composition	cohesive energy (experimental) [eV per atom]
Ag (heat of vaporization at room temperature, 298 K)	3.18
W (corrected to 0 K, 0 K)	8.79
Ag (0 K)	2.96
MnS	4.03
Cl (solid, at 298.15 K or the melting point, whichever is lower)	1.4
Cu (fcc)	3.54
Mo (0 K)	6.82
W	8.66
KAlSi3O8 (adularia, atomization enthalpy at 298 K, 298 K)	5.8542
Mn (heat of sublimation)	2.8937
Ga (0 K)	2.78
Cd (heat of atomization)	1.18